Laboratory data

GaN | measured | piezoelectric coefficient e33 1 C/m²
SbSI (298 K) | measured | piezoelectric coefficient e33 13 C/m²
Pb(Zn0.3333Nb0.6667)0.92Ti0.08O3 ([001]C-poled) | measured | piezoelectric coefficient e33 15.4 C/m²
ZnO (P63mc, wurtzite) | measured | piezoelectric coefficient e33 1.32 C/m²
Pb(Mg0.2167Nb0.4333Ti0.35)O3 (ceramic, poled, derived from measured d and compliances, 298 K) | measured | piezoelectric coefficient e33 14.1 C/m²
AlN (P63mc, wurtzite) | measured | piezoelectric coefficient e33 1.5 C/m²
PbNb2O6 (ceramic) | measured | piezoelectric coefficient e33 3.2 C/m²
Pb(Mg0.2167Nb0.4333Ti0.35)O3 (ceramic, poled, 298 K) | measured | piezoelectric coefficient e33 14.3 C/m²
PbTiO3 (ceramic, tetragonal, poled ceramic with small amounts of dopants) | measured | piezoelectric coefficient e33 6.5 C/m²
CdSe (P63mc, wurtzite) | measured | piezoelectric coefficient e33 0.347 C/m²
ZnO (hexagonal 6mm) | measured | piezoelectric coefficient e33 1.32 C/m²
Al0.97Sc0.03N (film, c-axis oriented sputtered film, 298 K) | measured | piezoelectric coefficient e33 1.66 C/m²
ZnO (hexagonal 6mm) | measured | piezoelectric coefficient e33 1.14 C/m²
LiNbO3 | measured | piezoelectric coefficient e33 1.71 C/m²
BaTiO3 (ceramic, perovskite, poled ceramic, sample I, derived from measured d and compliances, 298 K) | measured | piezoelectric coefficient e33 18.6 C/m²
CdSe (298 K) | measured | piezoelectric coefficient e33 0.347 C/m²